Measured properties

formula, source, magnetic anisotropy constant [MJ/m³]
"BaFe12O19 (Ku1, uniaxial, 298 K)", experimental, 0.33
"MgFe2O4 (spinel, 88 K)", experimental, -0.015
"MnFe2O4 (spinel, K1, 298 K)", experimental, -0.0034
"Sr0.806La0.236Fe11.902O19 (P63/mmc, ceramic, M-type)", experimental, 0.34
"Fe0.20Co0.15Ni0.65 (Fm-3m, fcc, K1; alloy percentages not stated as at.% or wt.%, 474 K)", experimental, -8e-05
"Co (P63/mmc, hcp, 290 K)", experimental, 0.45
"Ni (fcc, K1)", experimental, -0.005
Fe3O4 (130 K), experimental, 0
"Fe0.38Pt0.62 (P4/mmm, film, L1_0, uniaxial Ku, partially ordered (S = 0.6), sputtered on MgO at 300 C)", experimental, 1.8
"Fe0.1Ni0.9 (K1, 293 K)", experimental, -0.0007
SrFe12O19 (298 K), experimental, 0.35
La0.70Sr0.30MnO3 (298 K), experimental, -0.002
"BaFe12O19 (uniaxial, 4.2 K)", experimental, 0.44
"Ni (Fm-3m, fcc)", experimental, -0.0055
"Ni0.7Co0.002Fe2.2O4 (cubic ferrite, 77 K)", experimental, -0.013
Mn0.819Fe2.135O4 (290 K), experimental, -0.00096